Experimental results

GaAs (direct, from absorption edge, optical absorption, 21 K) by measurement -> band gap 1.53 eV
InAs (magnetoabsorption, 4 K) by measurement -> band gap 0.42 eV